Values from experiment

[measured] W (Pm-3n, β (A15, Cr3Si type), varies with preparation method, 298 K): unit cell = a = 5.05 Å
[measured] Li2ZnSiS4 (orthorhombic): unit cell = a = 12.892 Å, b = 7.774 Å, c = 6.145 Å
[measured] Fe2O3 (R-3c, powder, hematite, phase within coal bottom ash): unit cell = a = 5.048 Å, c = 13.793 Å
[measured] PuCo2 (Fd-3m, MgCu2 type): unit cell = a = 7.095 Å
[measured] NaO2 (marcasite type (III), below -77 C): unit cell = a = 4.26 Å, b = 5.54 Å, c = 3.44 Å
[measured] Al1.84O2.52N0.16 (Fd-3m, spinel (gamma-AlON)): unit cell = a = 7.927 Å
[measured] Ca2Al(Si3AlO10)(OH)2 (clinoprehnite, monoclinic, a unique, alpha = 90.611 deg): unit cell = a = 4.631 Å, b = 5.484 Å, c = 18.489 Å
[measured] TiO2 (brookite): unit cell = a = 9.184 Å, b = 5.447 Å, c = 5.154 Å
[measured] ErLiF4 (I41/a, scheelite): unit cell = a = 5.15 Å, c = 10.68 Å
[measured] AlN (Fm-3m, rock-salt): unit cell = a = 4.05 Å
[measured] CuCl (P63mc, wurtzite, high-temperature phase): unit cell = a = 3.91 Å, c = 6.42 Å
[measured] Mg3Mg2Al(Si3AlO10)(OH)8 (clinochlore): unit cell = a = 5.306 Å, b = 9.203 Å, c = 14.18 Å
[measured] NaMgF3 (neighborite, perovskite type (Pcmn), 291 K): unit cell = a = 5.363 Å, b = 7.676 Å, c = 5.503 Å
[measured] UO2Cl2 (orthorhombic): unit cell = a = 5.724 Å, b = 8.408 Å, c = 8.719 Å
[measured] CaLa0.3Pr0.7BaCu3O7 (polycrystal, tetragonal, 298 K): unit cell = a = 3.872 Å, c = 11.621 Å
[measured] CoSbS (paracostibite): unit cell = a = 5.842 Å, b = 5.951 Å, c = 11.666 Å